Laboratory data

Q: What standard entropy has been measured for As (metallic, 298 K)?
A: 35.1 J/(mol K).

Q: What standard entropy has been measured for CeC2 (298 K)?
A: 90.4 J/(mol K).

Q: What standard entropy has been measured for Se (hexagonal, black, 298 K)?
A: 42.442 J/(mol K).

Task: give the experimental result for MgAl2O4 (Fd-3m, spinel, 298 K).
Answer: standard entropy 80.54 J/(mol K)

Task: give the experimental result for Be2SiO4 (phenakite, 298 K).
Answer: standard entropy 63.4 J/(mol K)

Task: give the experimental result for Sn (gray, cubic, 298 K).
Answer: standard entropy 44.14 J/(mol K)

Q: What standard entropy has been measured for BeAl2O4 (298 K)?
A: 66.3 J/(mol K).

Q: What standard entropy has been measured for SrCl2(H2O)6 (298 K)?
A: 390.8 J/(mol K).